{"formula": "MgF2", "source": "measured", "Knoop hardness [kgf/mm²]": 500}
{"formula": "B (99.9% crystalline, 100 g load)", "source": "measured", "Knoop hardness [kgf/mm²]": 3300}